{"formula": "Tc (P63/mmc, hcp, 393 K)", "source": "experimental", "resistivity [μΩ cm]": 22.6}
{"formula": "Cd (273 K)", "source": "experimental", "resistivity [μΩ cm]": 6.7}